Values from experiment

- La1.061Fe4B4 (Fe-B sublattice subcell of composite structure, 298 K): unit cell (measured) c = 3.86 Å